Reported measurements

compound, source, unit cell
Cu7.38Mn4Sn12S32 (cubic), measured, a = 10.41 Å
Li2FeSiO4 (P2_1/n), measured, b = 5.02 Å
I (orthorhombic), measured, "a = 4.79 Å, b = 7.25 Å, c = 9.81 Å"
MnAl2(PO4)2(OH)2(H2O)8 (kastningite), measured, "a = 10.21 Å, b = 10.5 Å, c = 7.01 Å"
NaCa4Al3Si5O19 (sarcolite), measured, "a = 12.43 Å, c = 15.59 Å"
YBa2Cu3O7 (orthorhombic), measured, "a = 3.82 Å, b = 3.88 Å, c = 11.65 Å"
FeSe2, measured, "a = 4.8 Å, b = 5.78 Å, c = 3.59 Å"
"AlAu2Mn (Fm-3m, Cu2AlMn type (L21))", measured, a = 6.36 Å
TiH2 (fcc), measured, a = 4.46 Å
Sr1.312Pb0.688GeSe4 (orthorhombic), measured, "a = 10.31 Å, b = 10.39 Å, c = 7.42 Å"
"Pb0.5Cu0.5Sr2HoCe2Cu2O11 (P4/mmm, powder, Pb-based 1232)", measured, "a = 3.82 Å, c = 17.21 Å"
FeY4S7 (Y5S7 type), measured, "a = 12.61 Å, b = 3.79 Å, c = 11.37 Å"
"SrBi2Ta2O9 (Aurivillius m=2, 298 K)", measured, "a = 5.52 Å, b = 5.52 Å, c = 25.03 Å"
"Al75Cu10Ni15 (decagonal quasicrystal, period along tenfold axis, rounded, along c)", measured, c = 4 Å
"Ni (film, epitaxial (001) film on NaCl, tetragonally strained by planar compressive stress)", measured, "a = 3.5 Å, c = 3.55 Å"
Ca0.01WO3 (orthorhombic perovskite bronze), measured, "a = 7.49 Å, b = 7.35 Å, c = 3.85 Å"
CsCr2F6 (orthorhombic pyrochlore), measured, "a = 7.24 Å, b = 7.42 Å, c = 10.49 Å"
"Sr6Co5O15 (2H-BaNiO3 related, R32)", measured, "a = 9.48 Å, c = 12.44 Å"
"RbLa2Ti2TaO10 (P4/mmm, Dion-Jacobson)", measured, "a = 3.83 Å, c = 15.28 Å"
"Ru (hcp, 298 K)", measured, "a = 2.7 Å, c = 4.27 Å"
LiCaFeF6 (trigonal), measured, "a = 5.13 Å, c = 9.78 Å"
Ba3P(BO3) (hexagonal), measured, "a = 5.5 Å, c = 13.51 Å"
"ThS0.92 (Fm-3m, NaCl type)", measured, a = 5.68 Å
"Ce0.5Y0.5PdAl (P-62m, ZrNiAl type, phase 2 of two coexisting isostructural phases, nominal composition, low-temperature setup, 298 K)", measured, "a = 7.19 Å, c = 4.15 Å"